Reported measurements

Al2SiO5 (sillimanite) was studied experimentally, and its unit cell equals a = 7.49 Å, b = 7.67 Å, c = 5.77 Å.
PbO2 (P42/mnm, rutile) was studied experimentally, and its unit cell equals a = 4.95 Å, c = 3.38 Å.